Task: give the experimental result for Sr2CuO3 (I4/mmm, oxygen content 3+δ).
Answer: unit cell a = 3.764 Å, c = 12.548 Å

Q: What unit cell has been measured for CaFeF5?
A: a = 5.5 Å, b = 10.05 Å, c = 7.584 Å.

Task: give the experimental result for GaP (300 K).
Answer: unit cell a = 5.451 Å

Q: What unit cell has been measured for Ca2FeMoO6 (monoclinic double perovskite)?
A: a = 5.41 Å, b = 5.52 Å, c = 7.71 Å.

Task: give the experimental result for Pm (P63/mmc, dhcp (α), 297 K).
Answer: unit cell a = 3.65 Å, c = 11.65 Å

Q: What unit cell has been measured for ZrO2 (tetragonal, pseudo-cubic fluorite-type cell)?
A: a = 5.074 Å, c = 5.188 Å.

Task: give the experimental result for MgH2 (P42/mnm, powder, rutile).
Answer: unit cell a = 4.518 Å, c = 3.021 Å

Q: What unit cell has been measured for GaPO4 (low-cristobalite)?
A: a = 6.963 Å, b = 6.963 Å, c = 6.88 Å.

Q: What unit cell has been measured for Pb10Te6O20(OH)14(SO4)(H2O)5 (schieffelinite, orthorhombic)?
A: c = 10.503 Å.

Q: What unit cell has been measured for HoP (Fm-3m, NaCl type)?
A: a = 5.623 Å.

Task: give the experimental result for CrSi (cubic).
Answer: unit cell a = 4.62 Å

Q: What unit cell has been measured for Ba2FeMoO6 (polycrystal, double perovskite)?
A: a = 8.073 Å.

Q: What unit cell has been measured for Zn5(OH)8F2?
A: a = 6.22 Å, c = 7.2 Å.

Task: give the experimental result for GdCo4B (P6/mmm, CeCo4B type, 298 K).
Answer: unit cell c = 6.892 Å

Task: give the experimental result for Mg2Zn11 (cubic).
Answer: unit cell a = 8.55 Å

Task: give the experimental result for (NH4)3CrF6 (Fm-3m, (NH4)3AlF6 type).
Answer: unit cell a = 9.01 Å

Q: What unit cell has been measured for DyNiGe (TiNiSi type)?
A: a = 6.903 Å, b = 4.213 Å, c = 7.285 Å.

Task: give the experimental result for K2LiBi(NO2)6 (J2_1 or related).
Answer: unit cell a = 10.56 Å

Task: give the experimental result for NiGa2O4 (Fd-3m, spinel, nearly inverse spinel).
Answer: unit cell a = 8.26 Å

Q: What unit cell has been measured for HoB66 (Fm-3c, YB66 type, boron-rich sample)?
A: a = 23.441 Å.

Q: What unit cell has been measured for La1.83Sr0.17CuO4 (ceramic, unirradiated)?
A: a = 3.775 Å, c = 13.246 Å.

Q: What unit cell has been measured for LaCr2Al20 (Fd-3m, CeCr2Al20 type)?
A: a = 14.56 Å.

Task: give the experimental result for Mg5(SiO4)2F2 (chondrodite, P21/b setting, a unique, alpha 109.2 deg).
Answer: unit cell a = 4.725 Å, b = 10.249 Å, c = 7.788 Å

Q: What unit cell has been measured for MoB2 (P6/mmm, AlB2 (C32) type, boron-deficient, near 70 at.% B)?
A: a = 3.06 Å.